When S (α, rhombic) is measured, the density is 2.1 g/cm³.
When InSb (F-43m, zincblende, solid at the melting point, 809 K) is measured, the density is 5.8 g/cm³.
Researchers measured CaSiO3 (α (pseudo-wollastonite), 298 K) and found that its density is 2.9 g/cm³.
When KMgCl3(H2O)6 (carnallite, typical value for natural mineral) is measured, the density is 1.6 g/cm³.
When MgSiO3 (perovskite (orthorhombic), 298 K) is measured, the density is 4.1 g/cm³.
When Li2Mg2Si2S6 is measured, the density is 2.4 g/cm³.
Researchers measured MgSiO3 (α' orthorhombic pyroxene, 298 K) and found that its density is 3.2 g/cm³.
Researchers measured InP (cubic) and found that its density is 4.8 g/cm³.
When (ZrO2)0.97(Y2O3)0.03 (ceramic, hot isostatically pressed) is measured, the density is 6 g/cm³.
Researchers measured Pb2Mn2Si2O9 (C2221, kentrolite) and found that its density is 6.2 g/cm³.
When Na4Al3Si3O12Cl (sodalite) is measured, the density is 2.3 g/cm³.
When FeS2 (Pa-3, pyrite) is measured, the density is 5 g/cm³.
Researchers measured Sn (gray, cubic, 298 K) and found that its density is 5.8 g/cm³.
Researchers measured Ge (cubic, 300 K) and found that its density is 5.3 g/cm³.
When MgSiO3 (P21/c, clinoenstatite, 293 K) is measured, the density is 3.2 g/cm³.
Researchers measured KCl and found that its density is 2 g/cm³.
When SiO2 (P6222, high quartz) is measured, the density is 2.5 g/cm³.
Researchers measured Ag8GeS6 (argyrodite) and found that its density is 6.2 g/cm³.
When RhAs2 (CoSb2 type) is measured, the density is 8.1 g/cm³.
When Fe2O3 (R-3c, hematite, specific gravity of mineral) is measured, the density is 5.3 g/cm³.
Researchers measured Au2Cl4 (288 to 298 K) and found that its density is 5.1 g/cm³.
Researchers measured C (diamond, 293 K) and found that its density is 3.5 g/cm³.
When BaTe (298 K) is measured, the density is 5.1 g/cm³.
Researchers measured SrSe (Fm-3m, rock-salt, calculated density) and found that its density is 4.5 g/cm³.
When B (amorphous, 298 K) is measured, the density is 2.4 g/cm³.
When H2O (ice) is measured, the density is 0.92 g/cm³.
When Ag0.84Nd3GeS7 (hexagonal) is measured, the density is 5.2 g/cm³.
When FeBr3 (hexagonal crystals, 298 K) is measured, the density is 4.5 g/cm³.
Researchers measured Fe (given as specific gravity, 293 K) and found that its density is 7.9 g/cm³.
Researchers measured BaY2S4 (Pnma, CaFe2O4 type) and found that its density is 4 g/cm³.
When SiO2 (amorphous, fused quartz, over 99.5% SiO2) is measured, the density is 2.2 g/cm³.
When MgAl2O4 (Fd-3m, polycrystal, spinel, true density of electrofused product, pores excluded) is measured, the density is 3.6 g/cm³.